In the laboratory, W (3000 K) shows a resistivity of 90.4 μΩ cm.
In the laboratory, TiC (ceramic, 293 K) shows a resistivity of 70 μΩ cm.
In the laboratory, Li (printed as electrical conductivity) shows a resistivity of 9.26 μΩ cm.
In the laboratory, CoSi (P213, approximate) shows a resistivity of 150 μΩ cm.
According to lab measurements, Pt0.916W0.084 (92 wt% Pt, 8 wt% W) has a resistivity of 68 μΩ cm.
According to lab measurements, Sn (293 K) has a resistivity of 12.1 μΩ cm.
In the laboratory, Pt (polycrystal, 99.999% pure wire, 273 K) shows a resistivity of 9.81 μΩ cm.
According to lab measurements, Al (99.6% purity, 373 K) has a resistivity of 3.8 μΩ cm.
According to lab measurements, Fe0.880Si0.120 (composition converted from wt% Si) has a resistivity of 70 μΩ cm.
In the laboratory, TaSi2 (P6222, CrSi2 type, along c, 298 K) shows a resistivity of 20.2 μΩ cm.
In the laboratory, Ag (refined metal) shows a resistivity of 1.59 μΩ cm.
In the laboratory, Pt0.908Ru0.092 (composition converted from wt% Ru) shows a resistivity of 31.5 μΩ cm.
According to lab measurements, U (γ, 1100 K) has a resistivity of 54 μΩ cm.
In the laboratory, C (graphite, recrystallized pyrolytic graphite, type AB, along c, 298 K) shows a resistivity of 27000 μΩ cm.
In the laboratory, Bi (polycrystal, 273 K) shows a resistivity of 110.3 μΩ cm.
In the laboratory, Lu (298 K) shows a resistivity of 58.2 μΩ cm.
In the laboratory, Ti (printed as conductivity) shows a resistivity of 42 μΩ cm.
According to lab measurements, Li0.262Cd0.738 (printed value is electrical conductivity, 423 K) has a resistivity of 14.2 μΩ cm.
In the laboratory, Co2Si (film, 293 K) shows a resistivity of 110 μΩ cm.
According to lab measurements, Au (electrical conductivity, 298 K) has a resistivity of 2.06 μΩ cm.
According to lab measurements, YBa2Cu3O7 (twinned crystal; rho(295 K) minus rho(0), residual part subtracted, in the basal plane, 295 K) has a resistivity of 380 μΩ cm.
In the laboratory, Cu0.228Pd0.772 (15 wt% Cu, 273 K) shows a resistivity of 36.52 μΩ cm.
According to lab measurements, Fe3O4 (printed as conductivity, 298 K) has a resistivity of 10000 μΩ cm.
In the laboratory, W (ideally pure, 200 K) shows a resistivity of 3.22 μΩ cm.
According to lab measurements, Rh (annealed) has a resistivity of 4.51 μΩ cm.
According to lab measurements, Zr (673 K) has a resistivity of 100 μΩ cm.
In the laboratory, Cu0.878Au0.122 (70 wt% Cu, 400 K) shows a resistivity of 7.99 μΩ cm.
In the laboratory, Nb (Im-3m, bcc, 291 K) shows a resistivity of 13.1 μΩ cm.
According to lab measurements, Cu0.7059Zn0.2941 (273 K) has a resistivity of 5.87 μΩ cm.
According to lab measurements, Cd (P63/mmc, A3, along a, 298 K) has a resistivity of 6.54 μΩ cm.
According to lab measurements, Fe0.0105Ni0.9895 (293 K) has a resistivity of 7.94 μΩ cm.
According to lab measurements, Au (printed as conductivity, 298 K) has a resistivity of 2.35 μΩ cm.